Laboratory data

[lab-measured] CdKP3O9 (benitoite type, congruent): melting point = 1021 K
[lab-measured] BaCl2: melting point = 1232 K
[lab-measured] Ca3Al2O6 (cubic, incongruent, approximate): melting point = 1810 K
[lab-measured] TiB (orthorhombic, incongruent, peritectic): melting point = 2463 K
[lab-measured] NH4AlCl4: melting point = 577.15 K
[lab-measured] Re (hexagonal): melting point = 3459 K
[lab-measured] Th (β): melting point = 2028 K
[lab-measured] NiO (approximate): melting point = 2222 K
[lab-measured] Al70.5Pd21Re8.5 (icosahedral quasicrystal): melting point = 1298 K
[lab-measured] Ti (Im-3m, β, body-centered cubic): melting point = 1941 K
[lab-measured] CdIn2Te4 (I-4, defect chalcopyrite): melting point = 1060 K
[lab-measured] Cu2HgGeS4: melting point = 1195 K
[lab-measured] UO2 (unirradiated, zero burnup): melting point = 3113.2 K
[lab-measured] PbSe: melting point = 1355 K
[lab-measured] Y(PO3)3 (congruent): melting point = 1733 K
[lab-measured] ZrO2 (approximate value): melting point = 3000 K